Experiments find that Ni has a heat of fusion of 18 kJ/mol.
Experiments find that ScI3 has a heat of fusion of 75 kJ/mol.
Experiments find that FeCl2 (hexagonal) has a heat of fusion of 43 kJ/mol.
Experiment gives H2O (ice) a heat of fusion of 5.9 kJ/mol.
Experiments find that Pb has a heat of fusion of 5.1 kJ/mol.
Experiments find that Pb (Fm-3m, fcc) has a heat of fusion of 5.1 kJ/mol.
Experiments find that GaBr3 has a heat of fusion of 12 kJ/mol.
Experiments find that Mn2SiO4 (tephroite) has a heat of fusion of 90 kJ/mol.
Experiments find that NaOH has a heat of fusion of 7.1 kJ/mol.
Experiment gives Na2B4O7 (crystalline form) a heat of fusion of 81 kJ/mol.
Experiment gives NiS2 a heat of fusion of 66 kJ/mol.
Experiment gives Si2F6 a heat of fusion of 16 kJ/mol.
Experiments find that MnO has a heat of fusion of 44 kJ/mol.
Experiment gives ErI3 a heat of fusion of 41 kJ/mol.
Experiments find that Ru has a heat of fusion of 39 kJ/mol.
Experiments find that Hg2I2 has a heat of fusion of 31 kJ/mol.